Hg₄K has a band gap of 0 eV. It is a metal. With a band gap of around 2.77 eV, BaHgSnS₄ is a semiconductor.